Laboratory data

- MnS (α, 298 K): formation enthalpy (experimental) -51.01 kcal/mol
- Li2S: formation enthalpy (experimental) -112 kcal/mol
- Al4O4C (critically assessed value, 298 K): formation enthalpy (experimental) -557.8 kcal/mol
- H3AsO4: formation enthalpy (experimental) -215.63 kcal/mol
- MgSO4(H2O)1 (crystalline, 298 K): formation enthalpy (experimental) -382.9 kcal/mol
- SnS: formation enthalpy (experimental) -22.7 kcal/mol
- LaH2: formation enthalpy (experimental) -49.7 kcal/mol
- Sb2Te3 (free-energy function of solid estimated, 298 K): formation enthalpy (experimental) -12.6 kcal/mol
- Pb4SO7 (298 K): formation enthalpy (experimental) -388.8 kcal/mol
- Li4SiO4 (298 K): formation enthalpy (experimental) -552.5 kcal/mol
- NH4Br (solid, 298 K): formation enthalpy (experimental) -64.61 kcal/mol
- Mn7C3 (298 K): formation enthalpy (experimental) -26.5 kcal/mol
- NaClO3: formation enthalpy (experimental) -84.8 kcal/mol
- CeN (298 K): formation enthalpy (experimental) -78 kcal/mol
- UB4 (298 K): formation enthalpy (experimental) -58.7 kcal/mol
- FeSi (293 K): formation enthalpy (experimental) -18.8 kcal/mol